Experimental results

Mo (Im-3m, bcc, 293 K) by measurement -> unit cell a = 3.141 Å
Ba2Al4Si6O20(H2O)8 (edingtonite) by measurement -> unit cell a = 9.56 Å, b = 9.68 Å, c = 6.53 Å
In3Yb (Pm-3m, ordered Cu3Au type) by measurement -> unit cell a = 4.616 Å
Sm3Co1.44Ge7 (U3Fe2Si7 type) by measurement -> unit cell a = 4.193 Å, b = 25.534 Å, c = 4.216 Å